Experimental results

## TmFeO3 (Pbnm setting)
Lab-measured results
unit cell: a = 5.251 Å, b = 5.576 Å, c = 7.584 Å

## Dy3(BO3)2F3 (powder, synthesised at 5 GPa)
Lab-measured results
unit cell: a = 12.358 Å, b = 6.145 Å, c = 8.276 Å

## (Co0.31Fe0.69)19.2Y2 (R-3m, powder, Th2Zn17 type, 293 K)
Lab-measured results
unit cell: a = 8.473 Å, c = 12.501 Å

## La2SrCu2O6 (Sr3Ti2O7 type, tetragonal, quenched in air)
Lab-measured results
unit cell: a = 3.865 Å, c = 19.887 Å

## BaMn9O16(OH)4 (romanechite)
Lab-measured results
unit cell: b = 13.9 Å, c = 5.72 Å

## CdBiSe2I (monoclinic)
Lab-measured results
unit cell: a = 13.659 Å, b = 4.192 Å, c = 10.193 Å

## BeB2 (hexagonal)
Lab-measured results
unit cell: a = 9.79 Å, c = 9.55 Å

## MgI2 (P-3m1)
Lab-measured results
unit cell: a = 4.148 Å, c = 6.894 Å

## Ni6Fe2(OH)16CO3(H2O)4 (reevesite)
Lab-measured results
unit cell: a = 6.15 Å, c = 45.61 Å

## Bi46Fe2O72 (I23)
Lab-measured results
unit cell: a = 10.19 Å

## Pb4(SO4)(CO3)2(OH)2 (R-3, susannite)
Lab-measured results
unit cell: a = 9.05 Å, c = 11.54 Å

## Cr5Ni3Si2 (octagonal quasicrystal, period along eightfold axis)
Lab-measured results
unit cell: c = 6.3 Å

## Sr (Fm-3m, fcc, 293 K)
Lab-measured results
unit cell: a = 6.09 Å

## K4SnO4
Lab-measured results
unit cell: a = 6.48 Å, b = 6.51 Å, c = 9.7 Å

## RbLi0.5Fe1.5F6 (Fd-3m, RbNiCrF6 type)
Lab-measured results
unit cell: a = 10.18 Å

## H2O (ice V, quenched, at atmospheric pressure, 100 K)
Lab-measured results
unit cell: a = 9.22 Å, b = 7.54 Å, c = 10.35 Å

## Cr5S6 (hP22)
Lab-measured results
unit cell: a = 5.982 Å, c = 11.509 Å

## As2Te3 (monoclinic)
Lab-measured results
unit cell: a = 14.4 Å, b = 4.05 Å, c = 9.92 Å

## YBa2Cu3O7 (nominal O7)
Lab-measured results
unit cell: b = 3.887 Å

## GeSe0.65Te0.35 (cubic, 734 K)
Lab-measured results
unit cell: a = 5.816 Å

## BaGeOS2 (orthorhombic)
Lab-measured results
unit cell: b = 8.473 Å

## HfS3 (monoclinic)
Lab-measured results
unit cell: a = 5.08 Å, b = 3.58 Å, c = 8.96 Å

## Sb2Te3 (R-3m)
Lab-measured results
unit cell: a = 4.26 Å, c = 30.44 Å

## CeO1.14F0.88 (Fm-3m, cubic fluorite)
Lab-measured results
unit cell: a = 5.703 Å